Laboratory data

According to lab measurements, Ca(H2PO4)2(H2O) (P-1, at 610 nm, least principal value) has a refractive index of 1.496.
In the laboratory, Ca7(PO4)2(SiO4)2 (at 589 nm, nagelschmidtite, least principal value) shows a refractive index of 1.67.
In the laboratory, TiO2 (P42/mnm, at 623 nm, rutile, in the basal plane) shows a refractive index of 2.589.
In the laboratory, LiTaO3 (at 529.1 nm, along c) shows a refractive index of 2.2089.
According to lab measurements, InSb (at 15000 nm) has a refractive index of 3.88.
In the laboratory, Se (at 1150 nm, in the basal plane) shows a refractive index of 2.737.
According to lab measurements, CaCO3 (at 589 nm, calcite, in the basal plane) has a refractive index of 1.65.
In the laboratory, Bi2TeO5 (Aem2, at 589 nm, smirnite, greatest principal value) shows a refractive index of 2.46.
According to lab measurements, Sn (at 630 nm) has a refractive index of 1.66.
In the laboratory, Mn3O4 (I41/amd, at 589 nm, hausmannite, least principal value) shows a refractive index of 2.15.
In the laboratory, GaAs (F-43m, at 5100 nm, zincblende) shows a refractive index of 3.3.
According to lab measurements, CoCl2(H2O)2 (C2/m, at 589 nm, least principal value) has a refractive index of 1.625.
In the laboratory, Sb2O3 (at 589 nm, valentinite, orthorhombic) shows a refractive index of 2.35.
According to lab measurements, TlCr(SO4)2(H2O)12 (at 718 nm, alum, 282 to 298 K) has a refractive index of 1.5169.
According to lab measurements, Ba2Si3O8 (at 589 nm, middle principal value) has a refractive index of 1.625.
According to lab measurements, Na4Al3Si3O12Cl (at 589 nm, sodalite, natural, white) has a refractive index of 1.4833.
According to lab measurements, Ca2FeAl2Si3O12(OH) (P21/m, at 589 nm, epidote, natural, about 0.93 Fe3+ per formula, least principal value) has a refractive index of 1.727.
According to lab measurements, PbO has a refractive index of 2.61.
According to lab measurements, Y2(SO4)3(H2O)8 (at 589 nm, least principal value) has a refractive index of 1.541.
In the laboratory, NaCa3(UO2)(CO3)3(SO4)F(H2O)10 (at 589 nm, schroeckingerite, least principal value) shows a refractive index of 1.49.
According to lab measurements, PbCrO4 (at 589 nm, greatest principal value) has a refractive index of 2.66.
In the laboratory, Al3(PO4)2(OH)3(H2O)5 (at 589 nm, wavellite) shows a refractive index of 1.534.
According to lab measurements, BeAlSiO4(OH) (at 589 nm, euclasite, greatest principal value) has a refractive index of 1.671.
According to lab measurements, ZnS (ceramic, at 3000 nm, hot-pressed) has a refractive index of 2.25.
In the laboratory, CdS (film, at 600 nm, evaporated film) shows a refractive index of 2.6.
According to lab measurements, AgBr (Fm-3m, at 589 nm, bromargyrite (halite type)) has a refractive index of 2.253.
According to lab measurements, CaSiO3 (at 589 nm, pseudowollastonite (α), along c) has a refractive index of 1.654.
According to lab measurements, K2Na2Al4Si4O16(H2O)5 (C2, at 589 nm, amicite, middle principal value) has a refractive index of 1.49.
According to lab measurements, Na2Si2Al2O8(H2O) (at 589 nm, middle principal value) has a refractive index of 1.506.
In the laboratory, Mn7Zn4(AsO4)2(SiO4)2(OH)8 (at 589 nm, kolicite, least principal value) shows a refractive index of 1.779.
According to lab measurements, LiNbO3 (at 630 nm, in the basal plane, 298 K) has a refractive index of 2.27.
In the laboratory, Mn4As(SiO4)3OH (at 589 nm, least principal value) shows a refractive index of 1.745.